Experimental results

[measured] UAl0.4Ni4.6 (F-43m, UNi5 type (AuBe5 type), cubic): unit cell = a = 6.793 Å
[measured] Na12Al12Si12O48(H2O)27 (Pm-3m, zeolite A, pseudo cell, hydrated): unit cell = a = 12.32 Å
[measured] Cr2S3 (R-3, rhombohedral): unit cell = a = 5.939 Å, c = 16.65 Å
[measured] NiSe (P63/mmc, NiAs type): unit cell = a = 3.658 Å, c = 5.354 Å
[measured] Al70Pd20Mn10 (1/1 cubic approximant): unit cell = a = 12.4 Å
[measured] Sc5Rh4Si10 (P4/mbm, Sc5Co4Si10 type): unit cell = a = 12.344 Å
[measured] EuOCl (P4/nmm, PbFCl type): unit cell = a = 3.965 Å
[measured] Na9Al9Si15O48 (Pm-3m, powder, zeolite ZK-4): unit cell = a = 12.191 Å
[measured] Bi2Se3: unit cell = a = 4.138 Å, c = 28.64 Å
[measured] HfSi2 (C49): unit cell = a = 3.67 Å, b = 14.56 Å, c = 3.64 Å
[measured] Ga2HgS4 (I-4, CdGa2S4 type): unit cell = a = 5.511 Å, c = 10.239 Å
[measured] Te2(PO4)2O: unit cell = a = 5.382 Å, b = 13.699 Å, c = 9.587 Å